Experimental results

Ag (purity at least 99.9%, 18 K) was studied experimentally, and its thermal conductivity equals 66 W/(cm K).
As measured, Zn (purity at least 99.9%, 10 K) is found to have a thermal conductivity of 43.2 W/(cm K).
As measured, Mo (194 K) is found to have a thermal conductivity of 1.38 W/(cm K).
As measured, Si (high resistivity, typical value) is found to have a thermal conductivity of 1.45 W/(cm K).